Laboratory data

BeMo3 (Pm-3n, A15) | experimental | unit cell a = 4.89 Å
Ta2N (hexagonal) | experimental | unit cell a = 3.041 Å, c = 4.907 Å